Laboratory data

- C (Fd-3m, diamond, approximate): refractive index (lab-measured) 2.4
- Ca3Cr2(SiO4)3 (Ia-3d, at 589 nm, garnet (uvarovite), pure synthetic): refractive index (lab-measured) 1.86
- NaSiLaO4 (at 589 nm, along c): refractive index (lab-measured) 1.84
- MgF2 (at 6700 nm): refractive index (lab-measured) 1.301